Cu (mean over the temperature range, 288 to 373 K) | measured | heat capacity 5.9 cal/(mol K)
K4P2O7 (290 to 371 K) | measured | heat capacity 63 cal/(mol K)